Measured properties

formula, source, Abbe number
MgO, lab-measured, 53.5
"Y3Al5O12 (Ia-3d, ceramic, garnet)", lab-measured, 52.5
BaF2, lab-measured, 81.7
ZnS, lab-measured, 15.4
ZnSe (infrared Abbe number for 8-12 micron band), lab-measured, 58
"AgCl (Fm-3m, rocksalt)", lab-measured, 20.8
"SiO2 (quartz, along c, 293 K)", lab-measured, 68.57
"SiO2 (amorphous, fused silica)", lab-measured, 67.6